Values from experiment

In the laboratory, CoAs3 (Im-3, polycrystal, skutterudite, hot-pressed, resistivity) shows a band gap of 0.2 eV.
According to lab measurements, AlSb (F-43m, zincblende) has a band gap of 1.7 eV.